{"formula": "GeH0.33 (amorphous, film, extrapolated gap, hydrogenated, sputtered at 300 K, optical absorption)", "source": "measured", "optical gap [eV]": 1.18}
{"formula": "MoO3 (film, CVD at 150 C, annealed at 400 C, mixed monoclinic and orthorhombic, Tauc plot)", "source": "measured", "optical gap [eV]": 3.16}
{"formula": "SiC (P63mc, 6H, indirect exciton gap, i.e. gap minus exciton binding energy, 4.2 K)", "source": "measured", "optical gap [eV]": 3.02}
{"formula": "Si (amorphous, film, CVD at 600 C, Tauc plot)", "source": "measured", "optical gap [eV]": 1.41}